According to lab measurements, W (3d5/2, for W) has a core-level binding energy of 1807 eV.
According to lab measurements, PbO (4f7/2, for Pb) has a core-level binding energy of 138.3 eV.
In the laboratory, Cd (4p3/2, for Cd) shows a core-level binding energy of 63.9 eV.
In the laboratory, HfO2 (film, 4f7/2, Hf4+ component, for Hf) shows a core-level binding energy of 17.16 eV.
In the laboratory, Pt(OH)2 (4f7/2, for Pt) shows a core-level binding energy of 72.6 eV.
According to lab measurements, Mg7Si8O22(OH)2 (anthophyllite, 2p, first of two values listed, for Mg) has a core-level binding energy of 50.95 eV.
In the laboratory, VO2 (O 1s, average of database entries, for O) shows a core-level binding energy of 530 eV.
In the laboratory, Se (3d, for Se) shows a core-level binding energy of 56 eV.
In the laboratory, Si3N4 (1s, C1s reference 284.6 eV, for N) shows a core-level binding energy of 397.5 eV.
In the laboratory, Fe (2p, species in wear transfer film, C 1s at 284.8 eV, for Fe) shows a core-level binding energy of 707 eV.
According to lab measurements, Rb (4p1/2, for Rb) has a core-level binding energy of 16.1 eV.
According to lab measurements, TiO2 (2s, for O) has a core-level binding energy of 22.7 eV.